Values from experiment

Measurements on KI (Fm-3m, NaCl type, to CsCl type, approximate, 293 K) yield a transition pressure of 20 kbar.
Measurements on CdTiO3 (R-3, ilmenite, to perovskite) yield a transition pressure of 40.4 kbar.